Experimental results

PbS (lattice part, 300 K) was studied experimentally, and its thermal conductivity equals 2.5 W/(m K).
MgO (ceramic, 773 K) was studied experimentally, and its thermal conductivity equals 15 W/(m K).